Measured properties

When CsCl (Pm-3m, CsCl structure, isothermal, converted from adiabatic value, 300 K) is measured, the pressure derivative of the bulk modulus is 6.2.
Researchers measured CsBr and found that its pressure derivative of the bulk modulus is 5.32.
When Fe3C (cementite, ferromagnetic state, equation of state fit, 300 K) is measured, the pressure derivative of the bulk modulus is 5.1.
When Si (4-coordinate) is measured, the pressure derivative of the bulk modulus is 4.2.
When Ge is measured, the pressure derivative of the bulk modulus is 4.6.
When Mg2SiO4 (forsterite (α), 298 K) is measured, the pressure derivative of the bulk modulus is 4.2.
When NaCl (Fm-3m, rock salt, isothermal bulk modulus, 293 K) is measured, the pressure derivative of the bulk modulus is 5.13.
Researchers measured KBr (NaCl structure, from pressure derivatives of single-crystal elastic constants) and found that its pressure derivative of the bulk modulus is 5.39.
Researchers measured Ni and found that its pressure derivative of the bulk modulus is 4.
When MgO (Fm-3m, polycrystal, periclase, adiabatic modulus, 307.6 K) is measured, the pressure derivative of the bulk modulus is 3.92.
When Ir (Fm-3m, fcc, fitted with bulk modulus 306 GPa, 300 K) is measured, the pressure derivative of the bulk modulus is 6.8.
Researchers measured AlSb (4-coordinated) and found that its pressure derivative of the bulk modulus is 5.3.
Researchers measured Sn (Im-3m, bcc, high-pressure phase, extrapolated to zero pressure) and found that its pressure derivative of the bulk modulus is 4.04.
When H2O (Pn-3m, ice VII, zero-pressure value extrapolated from high-pressure equation-of-state fit) is measured, the pressure derivative of the bulk modulus is 4.15.
Researchers measured CaF2 (isothermal, approximate) and found that its pressure derivative of the bulk modulus is 4.9.
Researchers measured ZnFe2O4 (Fd-3m, franklinite, isothermal, third-order Birch-Murnaghan) and found that its pressure derivative of the bulk modulus is 4.6.
Researchers measured CaSiO3 (Pm-3m, cubic perovskite, zero-pressure value from Birch-Murnaghan fit to high-pressure data) and found that its pressure derivative of the bulk modulus is 4.3.
Researchers measured CsBr (300 K) and found that its pressure derivative of the bulk modulus is 4.85.
When Pb is measured, the pressure derivative of the bulk modulus is 5.8.
Researchers measured NaF (villiaumite, isothermal) and found that its pressure derivative of the bulk modulus is 4.4.
When NaCl (isothermal, 298 K) is measured, the pressure derivative of the bulk modulus is 5.35.
When InP (from measured pressure dependence of elastic constants) is measured, the pressure derivative of the bulk modulus is 4.59.
Researchers measured KCl and found that its pressure derivative of the bulk modulus is 4.8.
Researchers measured AlAs (F-43m, zincblende) and found that its pressure derivative of the bulk modulus is 5.